Values from experiment

compound, source, unit cell
"Cu2S (high-digenite (Cu2S I, cubic), 738 K)", experimental, a = 5.72 Å